Experimental results

formula	monoclinic angle β (lab-measured) [°]
(Lu0.2Yb0.2Er0.2Tm0.2Sc0.2)2Si2O7 (powder, β)	101.9
(NH4)2CrO4	115.6
SmTaO4 (monoclinic)	94.73
Na2CaMg5Si8O22F2 (fluor-richterite, tremolite type)	104.33